As measured, Al (at STP) is found to have a heat capacity of 24.3 J/(mol K).

Ni (273 K) was studied experimentally, and its heat capacity equals 25.34 J/(mol K).

LiNO3 (298.15 K) was studied experimentally, and its heat capacity equals 80.12 J/(mol K).

As measured, Ru (298 K) is found to have a heat capacity of 24.2 J/(mol K).

TlI (298 K) was studied experimentally, and its heat capacity equals 52 J/(mol K).

Mg (273 K) was studied experimentally, and its heat capacity equals 23.61 J/(mol K).

Se (red, mean over 0-100 C, 273 to 373 K) was studied experimentally, and its heat capacity equals 26.1 J/(mol K).

Al2O3 (291 K) was studied experimentally, and its heat capacity equals 81 J/(mol K).

MgSiO3 (clinoenstatite, 298.15 K) was studied experimentally, and its heat capacity equals 81.927 J/(mol K).

As measured, Sr(NO3)2 (298 K) is found to have a heat capacity of 149.9 J/(mol K).

MgCl2(H2O) (298 K) was studied experimentally, and its heat capacity equals 115.3 J/(mol K).

Li2SiO3 (300 K) was studied experimentally, and its heat capacity equals 96.78 J/(mol K).

FeCl3 was studied experimentally, and its heat capacity equals 102 J/(mol K).

Sm2O3 was studied experimentally, and its heat capacity equals 116 J/(mol K).

As measured, MnCl2 (R-3m, 298 K) is found to have a heat capacity of 72.86 J/(mol K).

As measured, K2U4O13 (298.15 K) is found to have a heat capacity of 425 J/(mol K).

As measured, Be (near room temperature) is found to have a heat capacity of 16.45 J/(mol K).

Re (P63/mmc, hexagonal close packed, mean value over range, 273 to 293 K) was studied experimentally, and its heat capacity equals 25.41 J/(mol K).

As measured, Ag (mean 0-100 C, 273 to 373 K) is found to have a heat capacity of 25.2 J/(mol K).

As measured, Pt (mean over 0-100 C, 273 to 373 K) is found to have a heat capacity of 26.5 J/(mol K).

As measured, Ir (mean over temperature range, 291 to 373 K) is found to have a heat capacity of 25.9 J/(mol K).

As measured, CsAl(SO4)2(H2O)12 (298 K) is found to have a heat capacity of 614.6 J/(mol K).

Cu2S (298.15 K) was studied experimentally, and its heat capacity equals 76.91 J/(mol K).

As measured, Ag (mean over range, 273 to 373 K) is found to have a heat capacity of 24.37 J/(mol K).

Na2B4O7 (298 K) was studied experimentally, and its heat capacity equals 187 J/(mol K).

As measured, Na2SO3 (298 K) is found to have a heat capacity of 120.25 J/(mol K).

Sn (I41/amd, β (white tin, tetragonal), 298 K) was studied experimentally, and its heat capacity equals 27 J/(mol K).

As measured, MnS (α, 298.15 K) is found to have a heat capacity of 50 J/(mol K).

As measured, B2O3 (crystalline, 298.15 K) is found to have a heat capacity of 62.593 J/(mol K).

CaMgSi2O6 (C2/c, diopside, 298 K) was studied experimentally, and its heat capacity equals 166.78 J/(mol K).

NiS was studied experimentally, and its heat capacity equals 48.64 J/(mol K).

As measured, CuSO4(H2O)5 (II) is found to have a heat capacity of 280.3 J/(mol K).